Experimental results

composition	melting point (measured) [°C]
NiZn (Pm-3m, B2, incongruent, peritectic)	1040
Al6Si2O13 (mullite, approximate)	1890
NaAlSi3O8 (albite, triclinic)	1118
BaO (NaCl type)	1973
Ga3Gd5 (incongruent)	1090
BrF2Sb3F16	33.5
HfB2	3370
P2O5	585
CrCl3(H2O)6 (monoclinic)	83
MnTe2O5 (approximate, incongruent)	780
ZnBr2	391
LiBr(H2O)2	44
Sm (β (bcc))	1072
NSF3	-72
RbCdCl3	518
Yb2Si2O7	1777
SiO2	1713
HI	-51.9
Lu2O3 (freezing point)	2427
Au (newer measurements)	1064.7
Ce	804
Y3Al5O12 (Ia-3d, garnet, lightly Cr4+-doped)	1930
KMnCl3 (congruent)	495
S (P21/c, β (monoclinic S8))	119.25